Experimental results

Rb (bcc, calorimetric, 298 K) was studied experimentally, and its Debye temperature equals 59 K.